Measured properties

[measured] Ba0.07K0.45Bi0.47TiO3 (ceramic, perovskite): ferroelectric Curie temperature = 297 °C
[measured] PbZr0.45Ti0.47Ni0.027Sb0.054O3 (ceramic): ferroelectric Curie temperature = 273 °C
[measured] Bi0.455Na0.47K0.015Ba0.06Ti0.97Nb0.03O3 (ceramic, 001-textured 83%, Bi0.5Na0.5TiO3 template): ferroelectric Curie temperature = 314 °C
[measured] Na0.475K0.475Ca0.05Nb0.95Ti0.05O3 (ceramic): ferroelectric Curie temperature = 306 °C
[measured] Ba0.75Sr0.25TiO3 (perovskite): ferroelectric Curie temperature = 25 °C
[measured] SrBi2Ta2O9 (ceramic, approximate, from permittivity peak): ferroelectric Curie temperature = 320 °C
[measured] Pb2Bi4Ti5O18 (ceramic, co-precipitation, 95% dense): ferroelectric Curie temperature = 309 °C
[measured] Pb3Sc2WO9 (ceramic, perovskite, permittivity maximum at 1 kHz, diffuse transition, hot pressed): ferroelectric Curie temperature = -50 °C